Measured properties

Researchers measured Fe (Im-3m, α, after neutron irradiation, for Fe) and found that its interstitial migration energy is 0.25 eV. When Mo (Im-3m, bcc, self-interstitial, stage I after low-temperature irradiation, for Mo) is measured, the interstitial migration energy is 0.083 eV. Researchers measured Fe (for C) and found that its interstitial migration energy is 0.9 eV. When AgBr (non-colinear interstitialcy mechanism, for Ag) is measured, the interstitial migration energy is 0.27 eV. Researchers measured Ta (bcc, for Ta) and found that its interstitial migration energy is 0.033 eV. Researchers measured Ga (self-interstitial, stage I after low-temperature irradiation, for Ga) and found that its interstitial migration energy is 0.073 eV. When PbF2 (Fm-3m, β, for F) is measured, the interstitial migration energy is 0.48 eV. Researchers measured Fe (Im-3m, α, carbon interstitial jumps, Snoek relaxation, for C) and found that its interstitial migration energy is 0.83 eV. When In2O3 (film, oxide film grown on InSb, some dissolved Sb, for In) is measured, the interstitial migration energy is 1.4 eV. When ZnO (for Zn) is measured, the interstitial migration energy is 0.55 eV. When AgCl (migration enthalpy, for Ag) is measured, the interstitial migration energy is 0.1 eV. When Si (negative charge state, approximate, for Si, 140 to 170 K) is measured, the interstitial migration energy is 0.35 eV. Researchers measured Fe (α (bcc), self-interstitial, for Fe) and found that its interstitial migration energy is 0.3 eV.